Measured properties

composition, source, Poisson's ratio
"LiF (adiabatic, Hill average of single-crystal elastic constants, 298 K)", lab-measured, 0.21
"Si (film, polysilicon MEMS layer, 2.0 um thick)", lab-measured, 0.2